{"formula": "Sb (291 K)", "source": "lab-measured", "resistivity [μΩ cm]": 40.3}
{"formula": "Au0.86Cd0.14 (disordered solid solution)", "source": "lab-measured", "resistivity [μΩ cm]": 8.65}
{"formula": "CeC2 (tetragonal)", "source": "lab-measured", "resistivity [μΩ cm]": 60}
{"formula": "Cs (293.15 K)", "source": "lab-measured", "resistivity [μΩ cm]": 20.46}